{"formula": "KCl (extrapolated to 0 K, 0 K)", "source": "experimental", "elastic constant C44 [GPa]": 6.7}
{"formula": "ZnSe (cubic, 293 K)", "source": "experimental", "elastic constant C44 [GPa]": 44}
{"formula": "Ag0.9760Zn0.0240 (298 K)", "source": "experimental", "elastic constant C44 [GPa]": 45.8}
{"formula": "SrO", "source": "experimental", "elastic constant C44 [GPa]": 58}
{"formula": "BeO (hexagonal)", "source": "experimental", "elastic constant C44 [GPa]": 147.7}
{"formula": "Li (78 K)", "source": "experimental", "elastic constant C44 [GPa]": 10.8}
{"formula": "CaMg(CO3)2 (dolomite, 298 K)", "source": "experimental", "elastic constant C44 [GPa]": 39.8}
{"formula": "CdF2 (cubic)", "source": "experimental", "elastic constant C44 [GPa]": 21.8}
{"formula": "CdTe (298 K)", "source": "experimental", "elastic constant C44 [GPa]": 19.94}
{"formula": "Nb0.755Sn0.245 (300 K)", "source": "experimental", "elastic constant C44 [GPa]": 39.6}
{"formula": "Li2GeO3 (293 K)", "source": "experimental", "elastic constant C44 [GPa]": 59}
{"formula": "Al (Fm-3m, fcc, adiabatic, 300 K)", "source": "experimental", "elastic constant C44 [GPa]": 28.21}